{"formula": "MgZn2 (β1', hexagonal, coherent rod precipitate in Mg-Zn alloy)", "source": "lab-measured", "unit cell": "a = 5.2 Å, c = 8.5 Å"}